Sb2Te3 (hexagonal, 300 K) was studied experimentally, and its hole mobility equals 360 cm²/(V s). InSb (F-43m, zincblende, carrier density below 1e15 cm-3, 300 K) was studied experimentally, and its hole mobility equals 1500 cm²/(V s). SiC (P63mc, 1e+18 carriers per cm³, 6H, approximate value) was studied experimentally, and its hole mobility equals 18 cm²/(V s). MoS2 (p-type, in the basal plane) was studied experimentally, and its hole mobility equals 200 cm²/(V s). CuGaSe2 (I-42d, 5e+18 carriers per cm³, chalcopyrite, p-type, annealed under maximum S or Se pressure, 298 K) was studied experimentally, and its hole mobility equals 20 cm²/(V s). Ge (film, 6e+16 carriers per cm³, p-type epitaxial film 1.5-3 um on Si(111), 296 K) was studied experimentally, and its hole mobility equals 700 cm²/(V s). As measured, Si (background dopant concentration 1e16 cm-3, 300 K) is found to have a hole mobility of 480 cm²/(V s). As measured, SiC (F-43m, 3C, doping about 1e16 cm-3) is found to have a hole mobility of 40 cm²/(V s).